Task: give the experimental result for Ge0.9905Mn0.0095Te (polycrystal, 1.2e+21 carriers per cm³, rhombohedrally distorted NaCl).
Answer: Curie-Weiss temperature 3.3 K

Q: What Curie-Weiss temperature has been measured for U0.4Y0.6Ga2 (P6/mmm, AlB2 type)?
A: 13 K.

Task: give the experimental result for Tm4Au (amorphous, splat-cooled foil, high-temperature Curie-Weiss fit).
Answer: Curie-Weiss temperature 5 K

Task: give the experimental result for TlMnCl3.
Answer: Curie-Weiss temperature -259 K